Measured properties

formula	Néel temperature (measured) [K]
Zn0.4Ni0.6Cr2O4 (polycrystal, spinel)	30
Nd0.5Sr0.5MnO3 (Imma, approximate, coincides with charge ordering, ferromagnetic above)	150
NH4NiCl3 (hexagonal)	9
TbFeO3 (Fe sublattice, weak ferromagnetic canting)	651